Values from experiment

Researchers measured Li (1s, for Li) and found that its core-level binding energy is 54.3 eV.

When Cu2Mo3O10 (2p3/2, for Cu) is measured, the core-level binding energy is 931.6 eV.

When Ni0.5Mg0.5Fe2O4 (spinel, 2p1/2, for Ni) is measured, the core-level binding energy is 874.3 eV.

Researchers measured Sr (2p3/2, for Sr) and found that its core-level binding energy is 1940 eV.

Researchers measured Cu2ZnSnS4 (film, 2p1/2, electrodeposited and sulfurized film, for Cu) and found that its core-level binding energy is 952.4 eV.

Researchers measured V (M1 (3s), for V) and found that its core-level binding energy is 66 eV.

Researchers measured Mg (2p1/2, apparently relative to vacuum level, for Mg) and found that its core-level binding energy is 52.9 eV.

When Cd (3p1/2, for Cd) is measured, the core-level binding energy is 652.3 eV.

When Nd (4d, doublet not resolved, for Nd) is measured, the core-level binding energy is 120.5 eV.

Researchers measured LiF (1s, for Li) and found that its core-level binding energy is 55.6 eV.

When NdBa0.5Sr0.5Co2O5.49 (P4/mmm, tetragonal double perovskite, O 1s, lattice oxygen component, for O) is measured, the core-level binding energy is 528.8 eV.

Researchers measured La2O3 (film, 3d5/2, for La) and found that its core-level binding energy is 835.3 eV.

Researchers measured Cu3BiS3 (4f7/2, before surface cleaning, for Bi) and found that its core-level binding energy is 157.89 eV.

Researchers measured TiO2 (Ti 2p3/2, C 1s = 284.6 eV, surface oxide on TiN+BN heated at 1400 °C, for Ti) and found that its core-level binding energy is 458.2 eV.

When TiO2 (1s, for O) is measured, the core-level binding energy is 529.9 eV.

Researchers measured Te (4p1/2, for Te) and found that its core-level binding energy is 103.3 eV.